Values from experiment

- HgS (metacinnabar, black form): formation enthalpy (measured) -12.8 kcal/mol
- CaAl2Si6O16 (298 K): formation enthalpy (measured) -1828 kcal/mol